- LiAlSi2O6(H2O) (bikitaite): density (measured) 2.28 g/cm³
- MgSO3(H2O)3 (Pna21, calculated from lattice constants): density (measured) 2.117 g/cm³
- ZnS (powder, white pigment, printed as relative density): density (measured) 4 g/cm³
- Na2Mg(SO4)2(H2O)4 (P21/c, astrakhanite (blödite)): density (measured) 2.2 g/cm³